Measured properties

[measured] ZrO2 (film, orthorhombic, sputtered on Si, annealed in air at 1073 K, interfacial layer present): static permittivity = 24
[measured] Ba0.85Ca0.15Ti0.9Zr0.1O3 (ceramic, rhombohedral-orthorhombic-tetragonal phase boundary, 298 K): static permittivity = 3000
[measured] CdS (unclamped, along a): static permittivity = 9.3
[measured] MgO (cubic, approximate value): static permittivity = 10
[measured] Al6Si2O13 (mullite, 298 K): static permittivity = 6.6
[measured] KCN (at 2 MHz, 298 K): static permittivity = 6.2
[measured] NaCl (Fm-3m, halite, at 1 MHz): static permittivity = 5.9
[measured] La0.5667Na0.3Mg0.5W0.5O3 (ceramic, microwave frequency): static permittivity = 23
[measured] Sr2HoNbO6 (ceramic, microwave frequency): static permittivity = 32
[measured] MgTiO3 (microwave circulator material): static permittivity = 16
[measured] LiNbO3 (trigonal, along c, 298 K): static permittivity = 30
[measured] ZnAl1.9(Zn0.5Ti0.5)0.1O4 (Fd-3m, ceramic, spinel, microwave frequency, sintered at 1400 C in oxygen): static permittivity = 9.1
[measured] Bi0.47Na0.47Ba0.06TiO3 (ceramic, poled, along poling axis, constant stress): static permittivity = 776
[measured] I2 (at 50 kHz to 10 MHz, along a, 298 K): static permittivity = 6
[measured] Ca0.2Li0.25Nd0.35Dy0.1TiO3 (ceramic, microwave frequency): static permittivity = 89
[measured] Sm0.1Y0.9TiNbO6 (ceramic, microwave frequency (GHz)): static permittivity = 19